Values from experiment

formula	linear thermal expansion coefficient (measured) [10⁻⁶/K]
SiO2 (amorphous, silica glass, 293 K)	0.43
Zn (polycrystal, rolled sheet, textured)	31.1